Reported measurements

GdScO3 (orthorhombic) | lab-measured | magnetic order antiferromagnetic
Nd0.7Y0.3MnO3 (orthorhombic perovskite, A-type Mn order, with induced ferromagnetic Nd order) | lab-measured | magnetic order antiferromagnetic
Gd5Si2Ge2 (low-temperature form, below 3 C) | lab-measured | magnetic order ferromagnetic
PrCo4B (P6/mmm, CeCo4B type) | lab-measured | magnetic order ferromagnetic
Er (hcp) | lab-measured | magnetic order ferromagnetic
Mn5Si3 (hexagonal, sinusoidal) | lab-measured | magnetic order antiferromagnetic
FeCl2 (R-3m, CdCl2 type, metamagnetic, transition in field of about 11 kG) | lab-measured | magnetic order antiferromagnetic
Pb2CoTeO6 (hexagonal perovskite) | lab-measured | magnetic order antiferromagnetic
Nd0.5Sr0.5MnO3 (perovskite, charge-ordered state below 150 K) | lab-measured | magnetic order antiferromagnetic
PrAgSn (P63/mmc, CaIn2 type) | lab-measured | magnetic order antiferromagnetic
ErPd2Si2 | lab-measured | magnetic order antiferromagnetic
Ni(IO3)2(H2O)2 | lab-measured | magnetic order antiferromagnetic
YbBa2Cu3O7 (Yb sublattice) | lab-measured | magnetic order antiferromagnetic
UNi0.7Fe0.3Al (P-62m, ZrNiAl type) | lab-measured | magnetic order ferromagnetic
Yb2O2Se (P-3m1) | lab-measured | magnetic order antiferromagnetic
Ca2FeMoO6 (B-site ordered perovskite) | lab-measured | magnetic order ferrimagnetic